composition & method & zone-centre TO phonon [cm⁻¹] \\
\hline
RbBr & experiment & 89.7 \\
CdS (P63mc, wurtzite, E1 (E perpendicular to c)) & experiment & 235 \\
SiC (F-43m, 3C) & experiment & 794.2 \\
Si (zero-strain k=0 optical phonon, TO and LO degenerate) & experiment & 520 \\
C (diamond, synthetic nitrogen-containing crystals, no shift after annealing) & experiment & 1332 \\
RbBr (low temperature) & experiment & 94.5 \\
BeO (P63mc, wurtzite, E1) & experiment & 722 \\
ZnS (hexagonal, E1 and A1) & experiment & 273 \\
Sn (Fd-3m, film, α, epitaxial strained film on InSb) & experiment & 197.4 \\
GaSb (F-43m, zincblende, 4.2 K) & experiment & 230.5 \\
AlSb (F-43m, zincblende) & experiment & 316 \\
CdF2 (Fm-3m, fluorite, 298 K) & experiment & 209 \\